Measured properties

formula, source, work of adhesion [J/m²]
"Al2O3 (sapphire, liquid metal, high-purity Ni (<31 ppm impurities), corrected to 1500 C, with Ni, 1773 K)", experimental, 1.39
"C (Fd-3m, diamond, liquid metal, with Au, 1373 K)", experimental, 0.12
"TiO2 ((110) face, solid metal particles, ultrahigh vacuum, with Au)", experimental, 0.71
"Be (liquid metal, in vacuum, with Al, 983 K)", experimental, 0.176
"HfB2 (liquid metal, with Fe)", experimental, 1.53
"MgO ((100) face, solid metal particles, ultrahigh vacuum, with Pt)", experimental, 1.51
"SiC (ceramic, liquid metal with 46.0 at% Si, hot-pressed SiC, with Fe, 1873 K)", experimental, 2.334
"C (graphite, liquid metal, with Ag, 1253 K)", experimental, 0.255
"Al2O3 (liquid metal, with Mn, 1823 K)", experimental, 0.863
"BN (F-43m, polycrystal, cubic, liquid metal, high pressure high temperature contact, from solidified droplets, with Ag)", experimental, 0.18
"Al2O3 (polycrystal, solid metal, sintered at 1000 C in H2, with Ni)", experimental, 0.435
"C ((111) face, diamond, liquid metal, polished face, roughness Ra 0.010 um, with Au, 1373 K)", experimental, 0.169
"Fe3O4 (magnetite, supported metal nanoparticles, with Pt)", experimental, 4.15
"HfB2 (liquid metal, in argon, with Fe)", experimental, 1.53
"TiO1.14 (liquid metal, no Ti added, with Cu, 1423 K)", experimental, 1.458
"C (Fd-3m, diamond, liquid metal, with In, 673 K)", experimental, 0.045